Reported measurements

In the laboratory, Sn2P2S6 (monoclinic, second modification) shows a density of 3.6 g/cm³.

According to lab measurements, ZrC has a density of 6.51 g/cm³.

According to lab measurements, Ba(Y0.5Pa0.5)O3 (perovskite-type) has a density of 6.92 g/cm³.

According to lab measurements, NiFe2O4 (trevorite) has a density of 5.33 g/cm³.

According to lab measurements, Ca2SiO4 (Pnma, powder, α'H, 1523 K) has a density of 3.111 g/cm³.

In the laboratory, Na3P (Na3As type, 298 K) shows a density of 1.74 g/cm³.

According to lab measurements, Nd (printed as specific gravity) has a density of 6.96 g/cm³.

In the laboratory, FeS2 (Pnnm, marcasite, calculated from X-ray cell) shows a density of 4.875 g/cm³.

In the laboratory, Co2HfSn (Fm-3m, AlCu2Mn type, X-ray density) shows a density of 11.56 g/cm³.

According to lab measurements, Cr (electrodeposited at 85 C, annealed at 1200 C) has a density of 7.19 g/cm³.

According to lab measurements, CoSeO4(H2O)6 (290 K) has a density of 2.25 g/cm³.

According to lab measurements, Ac2O3 (hexagonal, 293 K) has a density of 9.19 g/cm³.

According to lab measurements, Rb3Mn2Cl7 (I4/mmm, Sr3Ti2O7 type) has a density of 3.01 g/cm³.

In the laboratory, Cu0.706Zn0.294 (70/30 brass) shows a density of 8.5 g/cm³.

According to lab measurements, Rb2Mg(MoO4)2(H2O)2 (P21/c, powder) has a density of 3.424 g/cm³.

In the laboratory, Cl2 (solid) shows a density of 2.1 g/cm³.

In the laboratory, Cu3(MoO4)2(OH)2 (lindgrenite) shows a density of 4.26 g/cm³.

In the laboratory, UMn2 (fcc) shows a density of 12.57 g/cm³.

In the laboratory, PuC shows a density of 13.6 g/cm³.

In the laboratory, Al2Si2O5(OH)4 (kaolin) shows a density of 2.58 g/cm³.

In the laboratory, MgI2 (calculated X-ray density) shows a density of 4.496 g/cm³.

According to lab measurements, CuFe6(PO4)4(OH)8(H2O)4 (chalcosiderite) has a density of 3.22 g/cm³.

According to lab measurements, Bi4S3Te (gruenlingite) has a density of 8.15 g/cm³.

In the laboratory, Cu (commercial purity) shows a density of 8.9 g/cm³.

According to lab measurements, Sb (printed as specific gravity) has a density of 6.618 g/cm³.

In the laboratory, YS2 shows a density of 4.25 g/cm³.

In the laboratory, BaMg(CO3)2 (R32, norsethite) shows a density of 3.837 g/cm³.

In the laboratory, SrTiO3 (theoretical full density) shows a density of 5.11 g/cm³.

According to lab measurements, ThSiSe (tetragonal, directly measured density) has a density of 7.96 g/cm³.

According to lab measurements, Sm(NO3)3(H2O)6 has a density of 2.375 g/cm³.

According to lab measurements, Ce (298 K) has a density of 6.69 g/cm³.

In the laboratory, Ni3GeTe2 (hexagonal) shows a density of 7.89 g/cm³.